Bandgap
- La3Ge2S8I: 3.1 eV
- CdLa2S4: 2.6 eV